formula, source, microindentation hardness [GPa]
ZrC (1503 K), experimental, 2
"SiC (ceramic, sintered, commercial)", experimental, 27.4
Mn2B (298 K), experimental, 17.7
"NbC (ceramic, 0.1 kg load, 95% dense)", experimental, 22.1
"WC (δ-WC, hexagonal, side prism plane, approximate minimum)", experimental, 13
"Al4SiO8 (Pbam, mullite, approximate, no anisotropy between (010) and (001), 298 K)", experimental, 16
"SiC (ceramic, β)", experimental, 29.4
Mo2C (hexagonal close-packed), experimental, 18